Laboratory data

composition	unit cell (experimental)
Fe3O4 (magnetite)	a = 8.391 Å
Mn60Ga40 (polycrystal, δ)	a = 2.75 Å, c = 3.642 Å
YPO4 (I41/amd, ZrSiO4 type)	a = 6.86 Å
SrCdP2O7 (form I, alpha-Ca2P2O7 type)	a = 5.414 Å, b = 8.615 Å, c = 12.878 Å
LiNH2 (tetragonal)	a = 5.034 Å, c = 10.256 Å
ZrB (fcc)	a = 4.65 Å
Cu1.70Cd0.05Te (hexagonal, second hexagonal phase, seen between about 300 and 500 C)	a = 8.28 Å, c = 7.256 Å
Dy6MnSi2S14 (hexagonal)	a = 9.84 Å, c = 5.63 Å
(Na0.82K0.18)2Ca(CO3)2 (intermediate hexagonal, at high temperature, between 292 and 340 C)	a = 10.1 Å, c = 12.75 Å
NaSn0.5Fe0.5S2 (powder, trigonal)	a = 3.763 Å, c = 19.896 Å
K2PdP2 (K2PdAs2 type)	a = 6.355 Å, b = 13.898 Å, c = 5.9 Å
AgPbAsS3 (marrite, monoclinic)	b = 12.632 Å
Nd5Co19B6 (P6/mmm, 298 K)	c = 16.555 Å
W2B5 (hexagonal)	a = 2.98 Å, c = 13.87 Å
Lu2PbSe4 (orthorhombic)	a = 12.472 Å, b = 4.035 Å, c = 14.734 Å
(NH4)2PoCl6 (face-centered cubic)	a = 10.33 Å
Bi2Sr2CaCu2O8 (Bi2212, pseudotetragonal, approximate)	a = 5.4 Å, b = 5.4 Å, c = 30.8 Å
Sr(Ga0.5Nb0.5)O3 (perovskite)	a = 3.946 Å
HoCo2B2 (I4/mmm, 298 K)	c = 9.253 Å
MnBr2(H2O)2 (298 K)	a = 7.763 Å, b = 8.99 Å, c = 3.881 Å
AlB12 (P43212, α)	c = 14.283 Å
CdSe (F-43m, zincblende, 300 K)	a = 6.082 Å
SrLaAlO4 (tetragonal)	a = 3.756 Å, c = 12.63 Å
Co2HfSn (Fm-3m, L2_1)	a = 6.218 Å
ZrAs (Fm-3m, B1)	a = 5.434 Å
Mn3Ni2Si (Fd-3m, eta (unfilled Ti2Ni type))	a = 10.757 Å
KSrNaXeO6 (Fm-3m, powder, double perovskite)	a = 8.192 Å
Mg2Si2O6 (enstatite (orthopyroxene), 0-12 mol% Fe silicate)	a = 18.22 Å, b = 8.81 Å, c = 5.21 Å
PtCu (R-3m, L1_1 (rhombohedral, ordered))	a = 2.7 Å, c = 12.9 Å
Zn1.8Cd0.2SnO4 (Fd-3m, spinel)	a = 8.71 Å
Al4.07V0.38Si1.55O9.77 (mullite, 8.7 wt% V2O3)	a = 7.555 Å, b = 7.711 Å, c = 2.9 Å
BaGd0.5Nb0.5O3 (perovskite, cubic or pseudocubic cell)	a = 4.242 Å